Fe4(OH)8Cl (green rust one, GR1(Cl), Fe(III) site D3; interlayer water omitted from formula, for Fe, 78 K) | measured | quadrupole splitting 0.38 mm/s
Ge0.25Te0.75 (amorphous, film, mean value, as-sputtered, for Te) | measured | quadrupole splitting 8.42 mm/s
Li0.5Mg0.15Cr1.25Fe1.15O4 (ceramic, spinel, octahedral B site, magnetic sextet, for Fe, 77 K) | measured | quadrupole splitting 0.04 mm/s
Sn3(Fe(CN)6)4 (for Fe, 300 K) | measured | quadrupole splitting 0.48 mm/s
AuSe (powder, α, Au(I) site, alternative nested doublet fit, for Au) | measured | quadrupole splitting 5.57 mm/s
Zr3Fe (metastable, unknown structure, site FeII, for Fe, 298 K) | measured | quadrupole splitting 0.31 mm/s
SrFe12O19 (2a site, for Fe, 300 K) | measured | quadrupole splitting 0.28 mm/s
FeOOH (γ, for Fe, 295 K) | measured | quadrupole splitting 0.6 mm/s
FeTiO3 (R-3, polycrystal, ilmenite, Fe2+ site, given as half e2qQ, for Fe, 5 K) | measured | quadrupole splitting 1.44 mm/s
AuHo (for Au, 4.2 K) | measured | quadrupole splitting 4.87 mm/s
Mg2.2Fe2.3Mn0.1Si2.9Al2.4(OH)7.9O10 (chlorite, octahedral Fe2+, area fraction 0.21, for Fe, 298 K) | measured | quadrupole splitting 2.38 mm/s
Ca2.93Mn0.03Na0.03Mg0.07Al0.10Ti0.44Fe1.67Si2.74O12 (powder, garnet, Fe3+ at tetrahedral Z site, for Fe, 298 K) | measured | quadrupole splitting 1.253 mm/s
FeAl2O4 (for Fe, 295 K) | measured | quadrupole splitting 1.6 mm/s
FeCl2(H2O)4 (for Fe, 298 K) | measured | quadrupole splitting 2.98 mm/s
FeOOH (C2/m, akaganeite (β), second of two fitted doublets, for Fe, 298 K) | measured | quadrupole splitting 0.94 mm/s
KSnF3 (for Sn, 80 K) | measured | quadrupole splitting 1.92 mm/s
SnF2 (α, at liquid nitrogen temperature, for Sn) | measured | quadrupole splitting 1.62 mm/s
CsSnCl3 (for Sn, 80 K) | measured | quadrupole splitting 1.03 mm/s
FeCO3 (R-3c, siderite, mineral in coal, for Fe, 298 K) | measured | quadrupole splitting 1.8 mm/s
Fe2O3 (R-3c, powder, hematite, from six-line magnetic pattern, (V2-V1+V5-V6)/2; mixed with ZnO, heated 490 C for 2 h, for Fe, 298 K) | measured | quadrupole splitting 0.227 mm/s
SrFe3Cr9O19 (2b site, paramagnetic, for Fe, 467 K) | measured | quadrupole splitting 2.1 mm/s
Fe3Sb2 (for Fe, 300 K) | measured | quadrupole splitting 0.18 mm/s
Ce(Co0.4Fe0.6)Ge3 (polycrystal, paramagnetic state, above 20 K, for Fe) | measured | quadrupole splitting 0.32 mm/s
Fe6O4(OH)8CO3(H2O)3 (mössbauerite, Fe3+ doublet, for Fe, 298 K) | measured | quadrupole splitting 0.97 mm/s
Li4.25Ti4.75Fe0.25O12 (powder, spinel, Fe(III) octahedral site, weighted average, for Fe, 298 K) | measured | quadrupole splitting 0.65 mm/s
TeO2 (at liquid nitrogen temperature, for Te) | measured | quadrupole splitting 6.63 mm/s
OsO2 (186Os 137.16 keV line, as eQVzz/4, asymmetry taken as zero, for Os) | measured | quadrupole splitting 1.82 mm/s
Mg0.676Fe0.521Al1.773Ti0.018O4 (Fd-3m, spinel, Fe3+, larger-area doublet, for Fe, 80 K) | measured | quadrupole splitting 0.89 mm/s
KFe3(SO4)2(OH)6 (powder, jarosite, K-rich natural mineral, Chino mine, for Fe, 193 K) | measured | quadrupole splitting 1.27 mm/s
FeNb0.4W0.6O4 (intermediate-valence Fe doublet, for Fe, 300 K) | measured | quadrupole splitting 1.52 mm/s
BaFe12O19 (hexaferrite, 2b site, for Fe, 80 K) | measured | quadrupole splitting 2.2 mm/s
Fe1.7Mg0.3Al4Si2O10(OH)4 (chloritoid, octahedral Fe2+, for Fe, 298 K) | measured | quadrupole splitting 2.41 mm/s